## NaAlSi3O8 (P-1, low albite, mean distance, seven-coordinated Na, for Na-O, 300 K)
Lab-measured results
bond length: 2.6 Å

## Co (Fm-3m, beta, fcc, for Co-Co, 298 K)
Lab-measured results
bond length: 2.5 Å

## V2O3 (C2/c, monoclinic, V pair across shared octahedral face, antiferromagnetic insulating phase, for V-V, 125 K)
Lab-measured results
bond length: 2.8 Å

## Cs2Li3GaO4 (Ibam, for Ga-O)
Lab-measured results
bond length: 1.9 Å

## Co2SiO4 (olivine, mean of six, M1 site, for Co-O)
Lab-measured results
bond length: 2.1 Å

## Rh (α (cubic), for Rh-Rh)
Lab-measured results
bond length: 2.7 Å

## Cl2 (orthorhombic, for Cl-Cl)
Lab-measured results
bond length: 2 Å

## Fe2SiO4 (Pnma, olivine, mean, octahedral site A(2); natural crystal, about 10% Mg, for Fe-O)
Lab-measured results
bond length: 2.2 Å

## XeO2F2 (solid, for Xe-O)
Lab-measured results
bond length: 1.7 Å

## MoAlP2O9 (P4/ncc, shortest of several Mo-O distances, for Mo-O)
Lab-measured results
bond length: 1.6 Å

## HgSO4 (shortest Hg-O bond, for Hg-O)
Lab-measured results
bond length: 2.2 Å

## LiAlSiO4 (β-eucryptite, mean, tetrahedral Li2 site, for Li-O)
Lab-measured results
bond length: 2.1 Å

## Bi2Se3 (R-3m, paraguanajuatite, to outer anion sheet, for Bi-Se)
Lab-measured results
bond length: 2.9 Å

## KHF2 (I4/mcm, tetragonal, for K-F)
Lab-measured results
bond length: 2.8 Å

## AlSb (for Al-Sb)
Lab-measured results
bond length: 2.7 Å

## MnNb3S6 (P6322, ordered 2s-NbS2 type, for Mn-S)
Lab-measured results
bond length: 2.5 Å

## Ba8Pt4Tm3O17.5 (Pm-3m, shortest Tm-O, for Tm-O)
Lab-measured results
bond length: 2.2 Å

## Ca5Si2O7(CO3)2 (P21/c, tilleyite, shortest of several, Si(1)-O(11), for Si-O)
Lab-measured results
bond length: 1.6 Å

## AgMo6S8 (R-3, rhombohedral, shortest intracluster distance, within Mo3 triangle, for Mo-Mo)
Lab-measured results
bond length: 2.7 Å

## Sr6Sb4Mn3O14(OH)10 (I-43d, powder, garnet-type (hydrogarnet-like), cubic, shorter of two Sb-O distances in SbO6, for Sb-O)
Lab-measured results
bond length: 1.9 Å

## VO (Fm-3m, rock-salt, for V-O)
Lab-measured results
bond length: 2 Å

## In2Si2O7 (Fd-3m, pyrochlore-type, six equal Si-O in SiO6 octahedron, for Si-O)
Lab-measured results
bond length: 1.8 Å

## Ge (diamond structure, for Ge-Ge)
Lab-measured results
bond length: 2.4 Å

## Cu(N3)2 (Pnma, for Cu-N)
Lab-measured results
bond length: 2 Å